Laboratory data

composition, source, refractive index
"BN (film, sputtered film, middle of transparent range)", measured, 1.67
"LiNbO3 (at 600 nm, along c)", measured, 2.207
"SrTiO3 (at 404.657 nm, cubic)", measured, 2.6481
"GaP (F-43m, zincblende, 300 K)", measured, 3.36
"Se (amorphous, at 589 nm, 298 K)", measured, 2.92
"Yb2SiO4 (at 589 nm, greatest principal value)", measured, 1.8
Os (at 826.6 nm), measured, 2.84
BaF2 (cubic), measured, 1.4741